- Cu0.903Zn0.097 (polycrystal, 400 K): resistivity (lab-measured) 4.6 μΩ cm
- Mo (bcc, 1798 K): resistivity (lab-measured) 47 μΩ cm
- Mo2Ti2AlC3 (ceramic, conductivity, 99% dense, 300 K): resistivity (lab-measured) 244 μΩ cm
- Li (ideal, residual resistivity subtracted, 295 K): resistivity (lab-measured) 9.3 μΩ cm
- Tl2Mo6Se6 (beta-batch, approximate, along c, 298 K): resistivity (lab-measured) 100 μΩ cm
- HfC (cubic (A1)): resistivity (lab-measured) 37 μΩ cm
- W (1400 K): resistivity (lab-measured) 37 μΩ cm
- Ti0.971Sn0.029 (polycrystal, quenched from 1300 C, 298 K): resistivity (lab-measured) 97 μΩ cm
- Y (273 K): resistivity (lab-measured) 54 μΩ cm
- Rh (fcc, 293 K): resistivity (lab-measured) 4.7 μΩ cm
- Al65Cu20Ru15 (quasicrystal, 298 K): resistivity (lab-measured) 4000 μΩ cm
- Ho (P63/mmc, hcp, in the basal plane, 300 K): resistivity (lab-measured) 91 μΩ cm
- Cu (bulk electrical conductivity): resistivity (lab-measured) 1.7 μΩ cm
- Ag (bulk): resistivity (lab-measured) 1.6 μΩ cm
- Hf2InC (300 K): resistivity (lab-measured) 19 μΩ cm
- TiO (electrical conductivity, approximate, metallic behaviour over the range, 1.5 to 300 K): resistivity (lab-measured) 286 μΩ cm
- Au0.744Cu0.256 (composition converted from weight percent): resistivity (lab-measured) 11 μΩ cm
- Pb (573 K): resistivity (lab-measured) 50 μΩ cm
- La3Se4 (cubic, 300 K): resistivity (lab-measured) 360 μΩ cm
- Pt0.494Cu0.506 (disordered solid solution): resistivity (lab-measured) 88 μΩ cm
- Zn (printed as conductivity, 273 K): resistivity (lab-measured) 5.6 μΩ cm
- Rh (fcc, 300 K): resistivity (lab-measured) 4.3 μΩ cm
- Os (polycrystal, 293 K): resistivity (lab-measured) 8.1 μΩ cm
- Co56B24C20 (amorphous, 298 K): resistivity (lab-measured) 162 μΩ cm
- Cu0.946Ni0.054 (273 K): resistivity (lab-measured) 7.6 μΩ cm
- V (273 K): resistivity (lab-measured) 19 μΩ cm
- Ga (at normal temperature, along b): resistivity (lab-measured) 7.8 μΩ cm
- Ni (soft (annealed), 293 K): resistivity (lab-measured) 7.2 μΩ cm
- Mo (bcc, 293 K): resistivity (lab-measured) 5.2 μΩ cm
- VC0.88: resistivity (lab-measured) 69 μΩ cm
- Cu0.989Ni0.011 (99 wt% Cu, 300 K): resistivity (lab-measured) 2.9 μΩ cm
- K (ideal, residual resistivity subtracted, 295 K): resistivity (lab-measured) 7.2 μΩ cm